[experimental] Fe0.9023Co0.0977Cl2 (along c): Curie-Weiss temperature = 21.85 K
[experimental] CsMnBr3 (P63/mmc, hexagonal): Curie-Weiss temperature = -167 K
[experimental] Ho2Sn2O7 (Fd-3m, pyrochlore): Curie-Weiss temperature = 1.8 K
[experimental] Cu2FeBO5: Curie-Weiss temperature = -635 K
[experimental] Li2Mn2(MoO4)3 (Curie-Weiss fit over 4.2-300 K): Curie-Weiss temperature = -61.3 K
[experimental] MnWO4: Curie-Weiss temperature = -72 K
[experimental] BaFe4Sb12 (Im-3, filled skutterudite, Curie-Weiss fit above 200 K): Curie-Weiss temperature = 31 K
[experimental] Y2Ir2O7 (Fd-3m, pyrochlore): Curie-Weiss temperature = -138 K
[experimental] CeInPt4 (cubic, high-temperature fit): Curie-Weiss temperature = -225 K
[experimental] DyAuGa (Pnma, TiNiSi type): Curie-Weiss temperature = -4.5 K
[experimental] MnCo0.99Zr0.01Ge (P63/mmc, hexagonal Ni2In-type): Curie-Weiss temperature = 308 K
[experimental] ErNi1.85Fe0.15H3.3 (Fd-3m, MgCu2 type): Curie-Weiss temperature = -5 K
[experimental] Ho (in the basal plane): Curie-Weiss temperature = 88 K
[experimental] NiSO4 (Curie-Weiss fit to paramagnetic susceptibility): Curie-Weiss temperature = -79 K
[experimental] Pr0.75Na0.25Mn0.9Fe0.1O3 (polycrystal, 1/chi extrapolated to zero, in 0.01 T field): Curie-Weiss temperature = 96 K
[experimental] Zr0.94Gd0.06Zn2: Curie-Weiss temperature = 23 K
[experimental] Sr(Cu0.96Zn0.04)2O3 (approximate, Curie-Weiss fit 15-30 K): Curie-Weiss temperature = -2 K
[experimental] Cu0.9872Mn0.0128 (annealed, quenched-melt ingot): Curie-Weiss temperature = 9.4 K
[experimental] Pd2MnSn (Heusler): Curie-Weiss temperature = 201 K
[experimental] RbMnCl3 (hexagonal): Curie-Weiss temperature = -204 K
[experimental] GdCo2Ge2 (I4/mmm): Curie-Weiss temperature = -39.5 K
[experimental] AmO2 (Fm-3m, polycrystal, fluorite, fit 50-100 K): Curie-Weiss temperature = -41 K
[experimental] Dy (Curie-Weiss fit above 250 K, along c): Curie-Weiss temperature = 121 K
[experimental] DyBi (Fm-3m, NaCl type): Curie-Weiss temperature = -30 K
[experimental] SmCo2Ge2: Curie-Weiss temperature = -43.8 K
[experimental] MnSb2O6 (P321, stable trigonal P321, approximate, fit over 200-300 K): Curie-Weiss temperature = -20 K
[experimental] MnGa2O4 (Fd-3m, spinel, by extrapolation): Curie-Weiss temperature = -128 K
[experimental] Dy2Sn2O7 (Fd-3m, pyrochlore): Curie-Weiss temperature = 1.7 K
[experimental] Bi1.657Fe1.092Nb1.150O7 (Fd-3m, pyrochlore, Curie-Weiss behaviour above 150 K): Curie-Weiss temperature = -240 K
[experimental] Pr2Fe14B: Curie-Weiss temperature = 575 K
[experimental] CoF2 (tetragonal): Curie-Weiss temperature = -50 K
[experimental] MnIn0.8Cr1.2S4 (Fd-3m, spinel): Curie-Weiss temperature = -27 K